{"formula": "V40Fe8Ti28.4Cr23.6 (Im-3m, bcc)", "source": "measured", "unit cell": "a = 3.034 Å"}
{"formula": "CuO (tenorite)", "source": "measured", "unit cell": "a = 4.65 Å, b = 3.41 Å, c = 5.11 Å"}
{"formula": "InP (F-43m, zincblende)", "source": "measured", "unit cell": "a = 5.86 Å"}
{"formula": "ZrMn2 (P63/mmc, C14)", "source": "measured", "unit cell": "a = 5.039 Å, c = 8.25 Å"}